{"formula": "HoBa2Cu3O7 (rare-earth moment ordering, oxygen content near 7)", "source": "experimental", "Néel temperature [K]": 0.17}
{"formula": "YCrO3 (perovskite)", "source": "experimental", "Néel temperature [K]": 141}
{"formula": "ErH2", "source": "experimental", "Néel temperature [K]": 2.6}
{"formula": "Sm (rhombohedral)", "source": "experimental", "Néel temperature [K]": 106}
{"formula": "PrBa2Cu3O6.65 (plane Cu2 spin ordering)", "source": "experimental", "Néel temperature [K]": 370}
{"formula": "Tb2PdSi3", "source": "experimental", "Néel temperature [K]": 23.6}
{"formula": "Cr (bulk)", "source": "experimental", "Néel temperature [K]": 311}
{"formula": "FeO (bulk)", "source": "experimental", "Néel temperature [K]": 200}
{"formula": "Ca2CuO3", "source": "experimental", "Néel temperature [K]": 11}
{"formula": "FeS (P63/mmc, NiAs type)", "source": "experimental", "Néel temperature [K]": 593}
{"formula": "MnTe2", "source": "experimental", "Néel temperature [K]": 87}
{"formula": "Tb (upper transition, ferromagnetic at lower temperature)", "source": "experimental", "Néel temperature [K]": 229}
{"formula": "V0.9Se (P63/mmc, NiAs type, approximate value)", "source": "experimental", "Néel temperature [K]": 300}
{"formula": "NpPd2Sn", "source": "experimental", "Néel temperature [K]": 15}
{"formula": "UAs (NaCl type)", "source": "experimental", "Néel temperature [K]": 127}
{"formula": "CsMnCl3", "source": "experimental", "Néel temperature [K]": 63}